Values from experiment

compound & method & superconducting temperature [K] \\
\hline
Ti0.2V0.8 (Im-3m, bcc) & experiment & 7.2 \\
Ti0.315Ta0.685 (polycrystal, β, homogenized and cold-worked) & experiment & 8.28 \\
Th (Fm-3m, A1) & experiment & 1.368 \\
TmBa2Cu3O7 (average of several reports) & experiment & 90.5 \\
Tl2Ba2CuO6 (Tl-2201, excess oxygen near zero) & experiment & 93 \\
Mo3C2 (complex hexagonal, transition midpoint, quenched, sensitive to quench severity) & experiment & 9 \\
LaOFe0.9Co0.1As (approximate value) & experiment & 10 \\
YBa2Cu3O7 (film, zero resistance; oxygen content 7-x, x not stated; Cu-rich film on MgO) & experiment & 80.1 \\
YBa2Cu3O7 (film, zero resistance, epitaxial c-axis film on buffered Ni-alloy tape) & experiment & 90.5 \\
La1.82Sr0.18CuO4 (approximate; optimum doping, p-type; oxygen content 4-y) & experiment & 40 \\
Nb3Sn (Pm-3n, film, A15, onset, 350 nm bronze-route layer reacted at 700 C, Sn gradient, 0.6-0.9 at.% Cu) & experiment & 17.5 \\
NaFeAs (slightly Na-deficient) & experiment & 23 \\
HgBa2CuO4.108 & experiment & 89.1 \\
V (film, highest value, enhanced by optimised thin-film deposition) & experiment & 6 \\
Ta33.5Nb33.5Hf11Sc7.37Mo3.63Ti11 (Im-3m, bcc, arc-melted, nominal composition) & experiment & 6.6 \\
C0.66Th0.13Y0.21 (I-43d, Pu2C3 type) & experiment & 17 \\